formula, source, hyperfine field [kOe]
"La0.8Sr0.2Mn0.8Fe0.2O3 (powder, Fe3+ sextet, 30% abundance, for Fe, 15 K)", lab-measured, 469
"Fe (at dilute Sb impurity (1%) in iron, for Sb, 80 K)", lab-measured, 245
"Fe4N (γ', one of three Fe subspectra, for Fe)", lab-measured, 216
"MnP (for P, 0 K)", lab-measured, 44
"Ca2Fe2O5 (octahedral site, for Fe, 298 K)", lab-measured, 510
"Zn0.256Mn0.679Fe2.066O4 (Fd-3m, ceramic, spinel, tetrahedral A site; minor oxide additives, for Fe, 298 K)", lab-measured, 462
"Nd2Fe17N2.6 (18f site average, for Fe, 85 K)", lab-measured, 306
"Fe3O4 (magnetite, octahedral B site, natural near-stoichiometric magnetite in ore, for Fe)", lab-measured, 457
"Pd2MnSb0.9Sn0.1 (high-field pattern of two-pattern fit, for Sb, 100 K)", lab-measured, 526
"Co (Cu impurity in Co host, for Cu, 282 K)", lab-measured, 158
"Fe0.97Os0.03 (for Os, 4.2 K)", lab-measured, 1080
"GdFe4Al8 (for Gd, 4.1 K)", lab-measured, 188
Gd2Fe17C1.2 (for Gd), lab-measured, 107
"CrO2 (near 0 K, nuclei in domain walls, for Cr)", lab-measured, 152
"Fe2O3 (film, β, b site, for Fe, 80 K)", lab-measured, 410
"Fe2O3 (hematite, natural pigment in rock painting, outdoor ambient temperature, for Fe, 298 K)", lab-measured, 517